Values from experiment

## UNi0.85Fe0.15AlH2.4
Experimental results
magnetic order: antiferromagnetic

## DyPtSn
Experimental results
magnetic order: antiferromagnetic

## YBaFe2O5 (charge-ordered orthorhombic, below the Verwey transition)
Experimental results
magnetic order: antiferromagnetic

## (Fe0.70Mn0.30)75P16B6Al3 (amorphous)
Experimental results
magnetic order: ferromagnetic

## VF2 (tetragonal)
Experimental results
magnetic order: antiferromagnetic

## GdN (low oxygen and nitrogen-vacancy content)
Experimental results
magnetic order: ferromagnetic

## CeB6 (below 2.3 K, double-k structure)
Experimental results
magnetic order: antiferromagnetic

## MnTe (P63/mmc, NiAs type, first-order type ordering)
Experimental results
magnetic order: antiferromagnetic

## SeNiO3 (Pnma, polycrystal, orthorhombically distorted perovskite)
Experimental results
magnetic order: antiferromagnetic

## Fe2O3 (α, canted, weak ferromagnetism)
Experimental results
magnetic order: antiferromagnetic

## Nd(OH)3 (P63/m)
Experimental results
magnetic order: antiferromagnetic

## NdNi2Ge2 (modulated structure)
Experimental results
magnetic order: antiferromagnetic

## UCd11
Experimental results
magnetic order: antiferromagnetic

## TlCr3S5 (powder)
Experimental results
magnetic order: antiferromagnetic

## SmNi3MnB (metamagnetic transition at lower temperature)
Experimental results
magnetic order: ferromagnetic

## FePO4 (P3121, α)
Experimental results
magnetic order: antiferromagnetic

## Fe2O3 (γ (maghemite), spinel)
Experimental results
magnetic order: ferrimagnetic

## Fe2O3
Experimental results
magnetic order: antiferromagnetic

## Fe3O4 (inverse spinel, magnetite)
Experimental results
magnetic order: ferrimagnetic

## Fe3Al (BiF3 type (D03))
Experimental results
magnetic order: ferromagnetic

## AgNiO2 (2H delafossite)
Experimental results
magnetic order: antiferromagnetic

## ErPO4 (I41/amd, zircon, spins along tetragonal a axes)
Experimental results
magnetic order: antiferromagnetic

## Ca2FeReO6 (double perovskite)
Experimental results
magnetic order: ferrimagnetic

## LaKMn0.95Fe0.05MoO6 (P222, polycrystal, orthorhombic double perovskite)
Experimental results
magnetic order: ferromagnetic

## YbPtBi
Experimental results
magnetic order: antiferromagnetic

## Co3Sn2S2 (rhombohedral)
Experimental results
magnetic order: ferromagnetic

## Fe2O3 (α, corundum)
Experimental results
magnetic order: antiferromagnetic

## PrFe2Ge2 (I4/mmm, polycrystal, ThCr2Si2 type, at low fields)
Experimental results
magnetic order: antiferromagnetic

## ErCrO3 (Pnma, orthorhombic distorted perovskite, low temperature; weak ferromagnet above reorientation)
Experimental results
magnetic order: antiferromagnetic

## TbPO4 (zircon type, moments along c below TN1, tilted off c with monoclinic distortion below TN2)
Experimental results
magnetic order: antiferromagnetic

## LaTiO3 (G-type)
Experimental results
magnetic order: antiferromagnetic

## CeNi0.4Cu0.6
Experimental results
magnetic order: ferromagnetic